formula & method & thermal conductivity [W/(m K)] \\
\hline
KCl (200 K) & experiment & 11 \\
Al6Si2O13 (ceramic, mullite, 3-10% porosity, 373 K) & experiment & 5.44 \\
Ti (polycrystal, alpha, commercially pure, 298 K) & experiment & 22 \\
Pt0.949Ir0.051 & experiment & 42 \\
TiC (Fm-3m, NaCl type) & experiment & 20.93 \\
Zn (solid at melting point, 693 K) & experiment & 95 \\
Ar (solid, at the triple point, 83.82 K) & experiment & 0.21 \\
Cu (approximate value, 294 K) & experiment & 388 \\
LaB6 (ceramic, lattice part, total minus Wiedemann-Franz electronic part, hot-pressed, 298 K) & experiment & 3.3 \\
TiC (373 K) & experiment & 25.19 \\
Pb (373 K) & experiment & 32.8 \\
W (1996 K) & experiment & 102 \\